[experimental] Na4SiO4: heat of fusion = 57.74 kJ/mol
[experimental] Na: heat of fusion = 2.636 kJ/mol
[experimental] Re2O7: heat of fusion = 64.2 kJ/mol
[experimental] GeO2: heat of fusion = 15 kJ/mol